Experimental results

According to lab measurements, CuFeS2 (chalcopyrite, Fe 2p, Fe(II), pyrite-type ore mineral, for Fe) has a core-level binding energy of 708.9 eV.
In the laboratory, Yb (5p3/2, for Yb) shows a core-level binding energy of 23.7 eV.
According to lab measurements, ZrVCrH4.4 (3d, relative to Fermi level, for Zr) has a core-level binding energy of 179.4 eV.
According to lab measurements, Bi2MoO6 (powder, orthorhombic, 4f7/2, for Bi) has a core-level binding energy of 159.27 eV.
In the laboratory, Pd0.7Ag0.3 (3d5/2, for Ag) shows a core-level binding energy of 367.1 eV.
In the laboratory, Re (4f7/2, for Re) shows a core-level binding energy of 40.6 eV.
According to lab measurements, Cu2O (film, O 1s, referenced to C 1s at 284.6 eV, for O, 298 K) has a core-level binding energy of 530.35 eV.
In the laboratory, FeOOH (amorphous, film, 1s, oxide O2-, for O) shows a core-level binding energy of 529.2 eV.
In the laboratory, Tc (4p1/2, for Tc) shows a core-level binding energy of 42.3 eV.
According to lab measurements, InF3(H2O)3 (F 1s, for F) has a core-level binding energy of 685.5 eV.
According to lab measurements, Cr (2s, for Cr) has a core-level binding energy of 695.7 eV.
According to lab measurements, C (amorphous, film, ta-C, 1s, peak centre, doped with 0.59 at% B, for C) has a core-level binding energy of 284.87 eV.
According to lab measurements, MgO (2s, relative to Fermi level of Mg metal, for Mg) has a core-level binding energy of 90.4 eV.
According to lab measurements, Sm (4p1/2, for Sm) has a core-level binding energy of 265.6 eV.
According to lab measurements, Ce (3p1/2, for Ce) has a core-level binding energy of 1274 eV.
In the laboratory, SrMn0.98Fe0.02O3 (P63/mmc, powder, hexagonal, 2p1/2, Mn3+ component, for Mn) shows a core-level binding energy of 653.6 eV.
In the laboratory, W (4f7/2, for W) shows a core-level binding energy of 31.2 eV.
In the laboratory, Zn0.97Mn0.03O (film, 2p3/2, nominal 3 at.% Mn, for Mn) shows a core-level binding energy of 640.7 eV.
In the laboratory, LiSO2F (film, 2p doublet, lower line, component of mixed surface layer on Li, LiAsF6 electrolyte, for S) shows a core-level binding energy of 170 eV.
According to lab measurements, BiOBr (powder, 3d3/2, for Br) has a core-level binding energy of 68.8 eV.
In the laboratory, PrPtAl (Pt 4f7/2, for Pt) shows a core-level binding energy of 70.7 eV.
According to lab measurements, In (3s, relative to Fermi level, for In) has a core-level binding energy of 826.4 eV.
In the laboratory, Nb2O5 (O 1s, average of database entries, for O) shows a core-level binding energy of 530.4 eV.
In the laboratory, Zn3(PO4)2 (1s, C 1s reference at 285 eV, for O) shows a core-level binding energy of 532.1 eV.